Values from experiment

YbBr3 by measurement -> density 5.117 g/cm³
Be (hex) by measurement -> density 1.848 g/cm³
LiFePO4 (triphylite) by measurement -> density 3.6 g/cm³
UO2 (Fm-3m, uraninite) by measurement -> density 11 g/cm³
Na2Ca2Al6Si9O30(H2O)8 (mesolite) by measurement -> density 2.29 g/cm³
AgYSe2 (Fm-3m, cubic, NaCl type, solid solution of this composition) by measurement -> density 6.09 g/cm³
C (diamond, 293 K) by measurement -> density 3.514 g/cm³
SiO2 (hexagonal, listed as specific gravity) by measurement -> density 2.64 g/cm³
Cu2FeSiS4 (orthorhombic, calculated from X-ray cell) by measurement -> density 3.85 g/cm³
BaCdBi2 (I4/mmm, SrZnBi2 type, X-ray density) by measurement -> density 8.27 g/cm³
C (film, sputtered at 30 mtorr Ar, 0.11 um thick) by measurement -> density 1.5 g/cm³
Al2SiO4F2 (topaz, natural, 20.42% F, 0.29% water) by measurement -> density 3.567 g/cm³
K2YF5 by measurement -> density 3.1 g/cm³
SrZrO3 (Pnma, orthorhombic) by measurement -> density 5.45 g/cm³
NiAs2 (Pnnm, marcasite, from X-ray cell) by measurement -> density 7.09 g/cm³
Cd by measurement -> density 8.75 g/cm³
Pd2Si (P-62m, Fe2P type) by measurement -> density 9.589 g/cm³
Mn (δ, high-temperature phase, first solid formed on freezing) by measurement -> density 6.24 g/cm³
Ag8GeS6 (argyrodite, orthorhombic, natural mineral, may contain Sn) by measurement -> density 6.29 g/cm³
Cu2.93Ba6Sn4.4S16 (cubic, calculated from crystal structure) by measurement -> density 4.427 g/cm³
Np (α, orthorhombic) by measurement -> density 20.487 g/cm³
SiO2 (amorphous, fused quartz, printed as specific gravity) by measurement -> density 2.2 g/cm³
AgCl (295 K) by measurement -> density 5.569 g/cm³
H2O (P63/mmc, ice Ih, at melting point, 1 bar, 273.15 K) by measurement -> density 0.917 g/cm³